Values from experiment

[lab-measured] Fe2O3 (γ, tetragonal vacancy superlattice, c/a = 3): unit cell = a = 8.33 Å
[lab-measured] Bi25FeO40 (I23, powder, γ-Bi2O3-like (bcc), oxygen content 40-δ): unit cell = a = 10.21 Å
[lab-measured] Li2MnSiO4 (P21/n, high-temperature monoclinic form): unit cell = a = 6.337 Å, b = 10.915 Å, c = 5.073 Å
[lab-measured] Nd1.855Ce0.145CuO3.97 (ceramic, annealed 15 h in argon): unit cell = a = 3.946 Å, c = 12.083 Å
[lab-measured] K (Im-3m, bcc): unit cell = a = 5.247 Å
[lab-measured] (PbS)1.12VS2 (monoclinic misfit layer, PbS sublattice): unit cell = b = 5.766 Å
[lab-measured] Ce (Fm-3m, γ, fcc, 293 K): unit cell = a = 5.158 Å
[lab-measured] Mg0.67Fe0.33F2 (P42/mnm, rutile): unit cell = a = 4.65 Å, c = 3.13 Å
[lab-measured] LaOCl (powder, 298 K): unit cell = a = 4.12 Å, c = 6.882 Å
[lab-measured] Bi12GeO20: unit cell = a = 10.14 Å
[lab-measured] Mn49.1Ni43.1In7.8 (polycrystal, 14M modulated monoclinic martensite, as-quenched melt-spun ribbon, 298 K): unit cell = a = 4.286 Å, b = 5.78 Å, c = 30.116 Å
[lab-measured] Pb6.2Ba0.4(UO2)14O19(OH)4(H2O)12 (wölsendorfite): unit cell = a = 14.131 Å, b = 13.885 Å, c = 55.969 Å